Measured properties

compound, source, breakdown field [MV/cm]
"LiF (possibly large error, along [100], 298 K)", lab-measured, 3.1
GaN, lab-measured, 3.9
"SiC (3C, 300 K)", lab-measured, 2
"BeO (P63mc, ceramic, wurtzite)", lab-measured, 0.106
"SiC (P63mc, 6H)", lab-measured, 5
"AlN (ceramic, 300 K)", lab-measured, 0.1
"SiC (P63mc, 6H)", lab-measured, 3.8
"SiC (4H, 300 K)", lab-measured, 2.7
"SiO2 (amorphous, film)", lab-measured, 10
Al2O3 (film), lab-measured, 6.2
"RbBr (along [100], 298 K)", lab-measured, 0.63
"Si3N4 (amorphous, film, film with permittivity 7.1)", lab-measured, 9.2
"SiO2 (quartz, dc, 0.005 cm thick, 213 K)", lab-measured, 4.1
"NaF (d.c., 298 K)", lab-measured, 2.4
"HfO2 (film, reactively sputtered, 35 nm thick, Al electrode, annealed 800 C O2)", lab-measured, 5.4
"SiO2 (amorphous, fused quartz, approximate)", lab-measured, 0.3
"AlN (film, polycrystalline, grown by MOMBE at 400 C, MISFET gate)", lab-measured, 1.2
"C (diamond, approximate)", lab-measured, 5
"SiO2 (amorphous, film, CVD from SiCl2H2+N2O at 900 C, contains Cl)", lab-measured, 10
"KCl (at 10600 nm, laser-induced, optical field)", lab-measured, 1.07
"Si3N4 (amorphous, film, approximate, leakage-current breakdown, film on SiC)", lab-measured, 5
"SiC (P63mc, 4H, along a)", lab-measured, 2
"Ge (maximum reported value, 300 K)", lab-measured, 0.1
"SiC (4H, low doping, below 1e15 cm-3)", lab-measured, 2.4